KAlSi3O8 (orthoclase, natural yellow crystal, Madagascar) by measurement -> density 2.56 g/cm³
CuSO4(H2O)5 (chalcanthite, triclinic) by measurement -> density 2.284 g/cm³
RbO2 (tetragonal) by measurement -> density 3.06 g/cm³
Na2ZnSn2Se6 (orthorhombic, calculated from X-ray cell) by measurement -> density 4.321 g/cm³
Al2SiO5 (sillimanite, natural, 298 K) by measurement -> density 3.162 g/cm³
Ca2Mn3(PO4)3O2(H2O)3 (C2/c, robertsite, measured specific gravity) by measurement -> density 3.13 g/cm³
BaBrI (Eu-doped) by measurement -> density 5.2 g/cm³
CuPb13Sb7S24 (meneghinite, specific gravity of mineral) by measurement -> density 6.36 g/cm³
RbCl (cubic, 298 K) by measurement -> density 2.76 g/cm³
MnCO3 by measurement -> density 3.7 g/cm³
PuF3 (P63/mmc) by measurement -> density 9.488 g/cm³
Cu2Fe(CN)6 (cubic, 298 K) by measurement -> density 2.2 g/cm³